Reported measurements

Q: What Young's modulus has been measured for V (298 K)?
A: 131 GPa.

Q: What Young's modulus has been measured for Ni (film, electrodeposited at 4 A/dm2, no CNT)?
A: 235 GPa.

Q: What Young's modulus has been measured for Co73Si15B12 (amorphous)?
A: 90 GPa.

Q: What Young's modulus has been measured for SiO2?
A: 95 GPa.

Task: give the experimental result for W (293 K).
Answer: Young's modulus 405 GPa

Task: give the experimental result for Zr (P63/mmc, α (hcp)).
Answer: Young's modulus 97 GPa

Task: give the experimental result for MoSi2 (tetragonal).
Answer: Young's modulus 430 GPa

Task: give the experimental result for NH4H2PO4 (45° Z-cut, length expansion, along [110]).
Answer: Young's modulus 19.3 GPa

Task: give the experimental result for Ta (polycrystal, commercially pure, powder metallurgy product, 293 K).
Answer: Young's modulus 185 GPa

Task: give the experimental result for SiO2 (amorphous, fused silica, 298 K).
Answer: Young's modulus 68.9 GPa

Q: What Young's modulus has been measured for TaC0.90 (polycrystal, 298 K)?
A: 477 GPa.

Q: What Young's modulus has been measured for B (whisker, along its axis)?
A: 441.3 GPa.

Q: What Young's modulus has been measured for Cu (along [100])?
A: 66.64 GPa.

Task: give the experimental result for PbNb2O6 (ceramic, approximate, longitudinal direction, ultrasonic frequency).
Answer: Young's modulus 45 GPa

Task: give the experimental result for ZrN (cubic, 298 K).
Answer: Young's modulus 460 GPa

Q: What Young's modulus has been measured for SiC (polycrystal, CVD, typical value, process dependent)?
A: 465 GPa.